## Pd (film, at 1200 nm, evaporated on glass, 293 K)
Experimental results
reflectance: 72 %

## Ni (at 1400 nm)
Experimental results
reflectance: 81.7 %

## Mo (at 308 nm)
Experimental results
reflectance: 58.2 %

## Au (film, at 600 nm, freshly evaporated mirror coating)
Experimental results
reflectance: 91.9 %

## Sb (at 431 nm)
Experimental results
reflectance: 66 %

## V (at 600 nm)
Experimental results
reflectance: 58 %

## Rh (film, at 1500 nm, freshly evaporated mirror coating)
Experimental results
reflectance: 87.7 %

## Pb5Sn3Sb2S14 (P-1, at 640 nm, franckeite, R2, higher of two polarisations)
Experimental results
reflectance: 36 %